Researchers measured Si (deuterium, for D) and found that its diffusion prefactor D0 is 0.009 cm²/s. When GaAs (slow component, near-surface region, for Ag, 773 to 1073 K) is measured, the diffusion prefactor D0 is 0.0025 cm²/s. When Au (for Au, 1100 to 1300 K) is measured, the diffusion prefactor D0 is 0.11 cm²/s. When InP (for Au) is measured, the diffusion prefactor D0 is 1.3e-05 cm²/s. Researchers measured Ni0.7944Mo0.2056 (for Co, 1323 to 1523 K) and found that its diffusion prefactor D0 is 0.0044 cm²/s. Researchers measured Ti (β, low-temperature term of two-exponential fit, for Sc, 1200 to 1560 K) and found that its diffusion prefactor D0 is 0.0021 cm²/s. When Au (for Hg, 873 to 1300 K) is measured, the diffusion prefactor D0 is 0.12 cm²/s. When Nb (for O) is measured, the diffusion prefactor D0 is 0.015 cm²/s. Researchers measured RbCl (for Cl, 870 to 970 K) and found that its diffusion prefactor D0 is 33 cm²/s. When Pb (dilute, for Ni) is measured, the diffusion prefactor D0 is 0.0094 cm²/s. When Au (self-diffusion, for Au) is measured, the diffusion prefactor D0 is 0.091 cm²/s. When Cu (for D, 720 to 1200 K) is measured, the diffusion prefactor D0 is 0.0073 cm²/s.